Reported measurements

| composition | Néel temperature [K], experimental |
|---|---|
| Ba6Mn4ZnO15 (powder, approximate) | 6 |
| ErCrO3 (canted antiferromagnet (weak ferromagnet) below TN) | 133 |